When Ga2Te3 (F-43m, B3) is measured, the unit cell is a = 5.89 Å.

Researchers measured Sm2(SO4)3(H2O)8 (monoclinic) and found that its unit cell is a = 18.36 Å, b = 6.77 Å, c = 13.78 Å.

Researchers measured Sc2Si2O7 (thortveitite) and found that its unit cell is a = 6.56 Å, b = 8.58 Å.

Researchers measured KNbO3 (Pm-3m, cubic, phase above 435 C) and found that its unit cell is a = 4.02 Å.

When AlSb (cubic) is measured, the unit cell is a = 6.14 Å.

Researchers measured Au0.09Cu0.76Ge0.15 (P63/mmc, powder, hcp ζ, quenched from 400 °C, 303 K) and found that its unit cell is a = 2.63 Å, c = 4.28 Å.

Researchers measured Mn3CuAl12 (orthorhombic, approximate composition) and found that its unit cell is a = 14.79 Å, b = 12.6 Å, c = 12.43 Å.

When LiAlSiO4(H2O) (Li-A(BW) zeolite) is measured, the unit cell is a = 10.3 Å, b = 8.2 Å, c = 5 Å.

When Ag1.1Hg0.9 (P63/mmc, schachnerite) is measured, the unit cell is a = 2.97 Å, c = 4.84 Å.

When Cu2Cl(OH)3 (atacamite) is measured, the unit cell is a = 6.84 Å, b = 9.13 Å, c = 6.01 Å.

When Na2CO3 (powder, β, 758 K) is measured, the unit cell is a = 9.03 Å, b = 5.21 Å, c = 6.46 Å.

When LiFe0.75Mn0.25PO4 (triphylite) is measured, the unit cell is a = 6.01 Å, b = 10.36 Å, c = 4.68 Å.

When AuNb3 (Pm-3n, A15) is measured, the unit cell is a = 5.21 Å.

Researchers measured Ca10(SiO4)3(SO4)3(OH)2 (hydroxylellestadite, natural mineral, slightly off ideal composition) and found that its unit cell is a = 9.48 Å, b = 9.51 Å, c = 6.92 Å.

Researchers measured RbCdCl3 (NH4CdCl3 type) and found that its unit cell is a = 14.93 Å, b = 9.01 Å, c = 4.01 Å.

When Li2SO4(H2O) is measured, the unit cell is a = 5.45 Å, b = 4.87 Å, c = 8.16 Å.

Researchers measured Na2B4O7(H2O)10 (borax) and found that its unit cell is a = 11.86 Å, b = 10.67 Å, c = 12.2 Å.

When DyCo4B (P6/mmm, CeCo4B type, 298 K) is measured, the unit cell is a = 5.02 Å.

When Cs2Mo6Se6 (P63/m) is measured, the unit cell is a = 9.51 Å, c = 4.48 Å.

Researchers measured Nd1.82Ce0.18CuO4 (film, c-axis oriented on SrTiO3, air-annealed) and found that its unit cell is c = 12.03 Å.

When K5Hg7 (K5Hg7 type, orthorhombic) is measured, the unit cell is a = 10.06 Å, b = 19.45 Å, c = 8.34 Å.

Researchers measured LiV2O5 (powder, δ) and found that its unit cell is a = 11.24 Å, b = 9.91 Å, c = 3.6 Å.

When Hg4GeS6 (low-temperature monoclinic) is measured, the unit cell is c = 12.38 Å.

When CaCrO4(H2O) is measured, the unit cell is a = 8.01 Å, b = 8.15 Å, c = 12.76 Å.

When UP2O7 (K6_1 type) is measured, the unit cell is a = 8.61 Å.

When NaAuSn (orthorhombic oP12) is measured, the unit cell is a = 7.47 Å, b = 8.08 Å, c = 4.53 Å.

Researchers measured NdNiIn (P-62m, Fe2P type) and found that its unit cell is a = 7.54 Å, c = 3.92 Å.

When MoB4 (hexagonal) is measured, the unit cell is a = 5.21 Å, c = 6.36 Å.

Researchers measured Ag3In (hcp) and found that its unit cell is a = 2.95 Å, c = 4.79 Å.

Researchers measured ZnTe and found that its unit cell is a = 6.1 Å.

When ZnAl2Te4 (I-4, defect chalcopyrite, structure uncertain, 298 K) is measured, the unit cell is a = 5.9 Å, c = 12.05 Å.

Researchers measured LuSe (Fm-3m, NaCl type, 298 K) and found that its unit cell is a = 5.57 Å.